Experimental results

## Hf (heat of formation of gaseous atoms)
Lab-measured results
cohesive energy: 145 kcal/mol